MoRh2 is a metal, with no forbidden gap.

The valence and conduction bands of LiLu(MoO4)2 are separated by 3.58 eV.

How wide is the forbidden gap in MoTe2? It's around 1.0 eV.

Bi2Mo3O12 (Eg = 2.88 eV) is a semiconductor.

Cs2Mo12Se14 has no forbidden gap: it is a metal.

TbMo6Se8 is a metal, with no forbidden gap.

MoAl3 has no forbidden gap: it is a metal.

NiMoO4 (C2/m) exhibits a forbidden gap of around 2.2 eV.

For MoB2, the forbidden gap is zero.

The accepted value for the forbidden gap of Ag2Mo3Te3O16 is 2.85 eV.